compound, source, refractive index
"AlP (F-43m, zincblende)", measured, 3.1